Values from experiment

| composition | density [g/cm³], experimental |
|---|---|
| Ba2SnSi2O7S (tetragonal, calculated from X-ray cell) | 4.871 |
| TiAl (γ, tetragonal) | 3.91 |
| Er5Si3 | 8.267 |
| U3Si (theoretical density) | 15.3 |
| ZrB2 (ceramic, hot-pressed, 298 K) | 6.1 |
| Th(SO4)2(H2O)9 (monoclinic) | 2.8 |
| SrSO4 (celestite, listed as specific gravity) | 3.96 |
| Au2Bi (maldonite) | 15.891 |
| BaBe2Si2O7 (Pna21, barylite, calculated from X-ray cell) | 4.038 |
| Na2SeO4 (orthorhombic, 290.55 K) | 3.213 |
| Zr2SC (211 MAX phase, theoretical density from lattice parameters) | 6.2 |
| RhF5 (293 K) | 3.95 |